Laboratory data

[lab-measured] CaFeSi2O6 (hedenbergite, synthetic end-member): monoclinic angle β = 104.8 °
[lab-measured] CaSiO3 (parawollastonite, monoclinic): monoclinic angle β = 95.4 °
[lab-measured] BaCdGaF7 (BaMnGaF7 type): monoclinic angle β = 91.55 °
[lab-measured] Sr2SnS5 (monoclinic): monoclinic angle β = 90 °
[lab-measured] Gd2O3 (monoclinic, precipitate in Ti alloy): monoclinic angle β = 100.4 °
[lab-measured] Rb2NpF7 (monoclinic): monoclinic angle β = 90 °
[lab-measured] Na4FeO3: monoclinic angle β = 114 °
[lab-measured] Ti2Ba(P2O7)2: monoclinic angle β = 102.88 °
[lab-measured] Na4SrCeTi(Si8O22)F(H2O)5 (seidite-(Ce)): monoclinic angle β = 95.2 °
[lab-measured] Mg2Al4SiO10 (sapphirine-2M): monoclinic angle β = 110.39 °
[lab-measured] AuTeI: monoclinic angle β = 106.26 °
[lab-measured] Ga2O3 (β): monoclinic angle β = 104 °
[lab-measured] TlInGeSe4 (monoclinic): monoclinic angle β = 96.037 °
[lab-measured] Al3FeSi (γ(AlFeSi), monoclinic): monoclinic angle β = 132 °
[lab-measured] KFe3(PO2(OH)2)6(PO3OH)2(H2O)4 (haigerachite): monoclinic angle β = 90.85 °
[lab-measured] Ca2SiO4(H2O) (hillebrandite): monoclinic angle β = 90 °
[lab-measured] Dy3Ni19B10 (298 K): monoclinic angle β = 91.31 °
[lab-measured] Mo8O23 (average structure): monoclinic angle β = 106.1 °
[lab-measured] Pb2Cu(PO4)(CrO4)(OH) (vauquelinite): monoclinic angle β = 93.97 °
[lab-measured] ThC2 (α, monoclinic, cooled from 2450 °C): monoclinic angle β = 104 °
[lab-measured] KMg3Si3AlO10F2 (fluorphlogopite, synthetic, minor Na and OH): monoclinic angle β = 100.07 °
[lab-measured] Se2.9S5.1 (γ-sulphur type): monoclinic angle β = 124.3 °
[lab-measured] Pb2As2S5 (dufrénoysite): monoclinic angle β = 90.35 °
[lab-measured] Na2Mg3Al2Si8O22(OH)2 (glaucophane I, 298 K): monoclinic angle β = 102.78 °
[lab-measured] Cs2Ge4Se10 (monoclinic): monoclinic angle β = 91.697 °
[lab-measured] BF3(H2O)2 (173 K): monoclinic angle β = 90.3 °
[lab-measured] MgAl2(SO4)4(H2O)22 (pickeringite): monoclinic angle β = 95 °
[lab-measured] Y2Si4N6C: monoclinic angle β = 119.63 °
[lab-measured] FeTiH2: monoclinic angle β = 96.9 °
[lab-measured] NaPO3 (Maddrell salt): monoclinic angle β = 93.3 °
[lab-measured] LiCrP2O7: monoclinic angle β = 109 °
[lab-measured] K3H(SO4)2: monoclinic angle β = 102.97 °